Reported measurements

Ag0.4In1.6Te2.6 (298 K) | lab-measured | smallest direct gap 1.1 eV
GaP (F-43m, zincblende, at zone centre, 300 K) | lab-measured | smallest direct gap 2.8 eV
SnS (film, (111)-oriented, electron-beam deposited) | lab-measured | smallest direct gap 1.4 eV
SiC (F-43m, 3C, X5v-X1c critical point transition, assigned with band calculation, reflectivity) | lab-measured | smallest direct gap 5.8 eV